By experiment, one obtains for PbTiO3 (ceramic) a static permittivity of 220. Measurements on SiO2 (α-quartz, constant strain, along c) yield a static permittivity of 4.64. Measurements on LiTaO3 (constant strain, in the basal plane) yield a static permittivity of 41. By experiment, one obtains for LiNbO3 (along c) a static permittivity of 28.6. By experiment, one obtains for CdCr2Se4 (295 K) a static permittivity of 14.2. By experiment, one obtains for ZrO2 (ceramic, tetragonal, at 100 kHz, 298 K) a static permittivity of 26. Measurements on HIO3 (orthorhombic, free (constant stress), along a) yield a static permittivity of 7.2. By experiment, one obtains for CaCO3 (aragonite, natural crystal, Herrengrund, newer method, along b) a static permittivity of 7.68.